Values from experiment

[experimental] Mg2SiO4 (α (olivine), 300 K): shear modulus = 81 GPa
[experimental] Al2O3 (polycrystal, trigonal, 293 K): shear modulus = 163 GPa